Reported measurements

[experimental] La0.6Sr0.4Fe0.3Mn0.7O3 (R-3c, polycrystal, rhombohedral perovskite): magnetic order = antiferromagnetic
[experimental] Dy (bulk, below 90 K; antiferromagnetic basal plane spiral above): magnetic order = ferromagnetic
[experimental] Cu2MnSb (Fm-3m, L2_1 (Heusler)): magnetic order = antiferromagnetic
[experimental] Fe2O3 (maghemite (γ), inverse spinel with vacancies): magnetic order = ferrimagnetic
[experimental] FeF3 (4.2 K): magnetic order = antiferromagnetic
[experimental] Tl0.5Pb0.5Sr2YCu2O7 (Tl1212): magnetic order = antiferromagnetic
[experimental] Lu2Ru2O7 (Fd-3m, pyrochlore, canted): magnetic order = antiferromagnetic
[experimental] Mn5Si3 (P63/mcm, non-collinear): magnetic order = antiferromagnetic
[experimental] Ca2Fe2O5 (Pnma): magnetic order = antiferromagnetic
[experimental] MoI3: magnetic order = antiferromagnetic
[experimental] Fe2O3 (R-3c, hematite, spin-canted weak ferromagnetism above Morin transition near -15 C): magnetic order = antiferromagnetic
[experimental] Fe0.53Ni0.47 (fcc): magnetic order = ferromagnetic
[experimental] UPt (very weak ferromagnet): magnetic order = ferromagnetic
[experimental] Fe2.4C (ε (hexagonal), approximate composition): magnetic order = ferromagnetic
[experimental] FePt3 (ordered): magnetic order = antiferromagnetic
[experimental] Nd0.5Sr0.5MnO3 (CE-type, charge-ordered state below about 150 K): magnetic order = antiferromagnetic
[experimental] UAs (double-K below 62 K, single-K type I above): magnetic order = antiferromagnetic
[experimental] Mn2TiO4 (α): magnetic order = ferrimagnetic
[experimental] NdFeO3 (Pnma, powder, orthorhombic perovskite, weak ferromagnetism, spin reorientation near 170 K): magnetic order = antiferromagnetic
[experimental] FeOOH (lepidocrocite (γ)): magnetic order = antiferromagnetic
[experimental] La2CuO4 (T, Cu sublattice): magnetic order = antiferromagnetic
[experimental] FeI2: magnetic order = antiferromagnetic
[experimental] NiO (fcc ordering of the second kind): magnetic order = antiferromagnetic
[experimental] Fe0.7Mn0.3 (fcc): magnetic order = antiferromagnetic
[experimental] MnSn2 (I4/mcm, tetragonal): magnetic order = antiferromagnetic
[experimental] NdNiIn (Fe2P type): magnetic order = ferromagnetic
[experimental] MnSO4 (Cmcm, orthorhombic, helical): magnetic order = antiferromagnetic
[experimental] CoO (fcc cation lattice): magnetic order = antiferromagnetic
[experimental] Ba2MnReO6 (Fm-3m): magnetic order = ferrimagnetic
[experimental] Ho3Co11B4: magnetic order = ferrimagnetic
[experimental] CrSBr (exfoliated bilayer flake): magnetic order = antiferromagnetic
[experimental] FeCl2 (hexagonal): magnetic order = antiferromagnetic